Laboratory data

Task: give the experimental result for PtMnSb (semi-Heusler).
Answer: magnetic order ferromagnetic

Q: What magnetic order has been measured for Sc3In (P63/mmc, D0_19, weak itinerant)?
A: ferromagnetic.

Q: What magnetic order has been measured for CeB6?
A: antiferromagnetic.

Task: give the experimental result for MnO (at low temperatures).
Answer: magnetic order antiferromagnetic

Task: give the experimental result for SmOs4P12 (Im-3, filled skutterudite).
Answer: magnetic order antiferromagnetic

Q: What magnetic order has been measured for GdCu2Ge2?
A: antiferromagnetic.

Task: give the experimental result for Mn3In (I-43m, gamma-brass (D8_2) type).
Answer: magnetic order ferrimagnetic

Q: What magnetic order has been measured for Nd0.333Sr0.667FeO3 (perovskite)?
A: antiferromagnetic.

Q: What magnetic order has been measured for MnAs0.75Sb0.25?
A: ferromagnetic.

Q: What magnetic order has been measured for In0.94Fe0.06As (film, n-type)?
A: ferromagnetic.

Task: give the experimental result for Fe0.05Mn0.95 (cubic).
Answer: magnetic order antiferromagnetic

Task: give the experimental result for FeO (wustite).
Answer: magnetic order antiferromagnetic